Laboratory data

[experimental] Na2Ca(CO3)2 (P63/mmc, at 589 nm, zemkorite, along c): refractive index = 1.513